Laboratory data

[measured] MnAl3 (orthorhombic): unit cell = a = 14.79 Å, b = 12.6 Å, c = 12.43 Å
[measured] RbSbBrF3 (triclinic): unit cell = a = 7.72 Å, b = 4.448 Å, c = 8.906 Å
[measured] In2Se3 (P63/mmc): unit cell = a = 4.03 Å, c = 19.23 Å
[measured] CaO2 (C11 type): unit cell = a = 3.55 Å, c = 5.92 Å
[measured] ZnO (P63mc, film, wurtzite, Al-doped, on SrTiO3, deposited at 300 C, 300 K): unit cell = c = 5.21 Å
[measured] CuI (F-43m, α (zincblende), high-temperature phase, stable 440-602 C): unit cell = a = 6.15 Å
[measured] Pb2SO5 (lanarkite): unit cell = b = 5.696 Å
[measured] Ba4TbRu3O12 (R-3m, 12R): unit cell = a = 5.831 Å, c = 29.013 Å
[measured] PdTe2 (P-3m1, CdI2 type): unit cell = a = 4.04 Å
[measured] Ba(Na0.5I0.5)O3 (Fm-3m, (NH4)3FeF6 type): unit cell = a = 8.33 Å
[measured] Mn2Sb (P4/nmm, Cu2Sb type): unit cell = a = 4.078 Å, c = 6.557 Å
[measured] TiCo2 (TiCo2(c), cubic): unit cell = a = 6.716 Å